Experimental results

| composition | defect level below the conduction band [meV], experimental |
|---|---|
| ZnO (shallow donor, approximate thermal activation energy, for H) | 35 |
| Si (donor, for Ti) | 260 |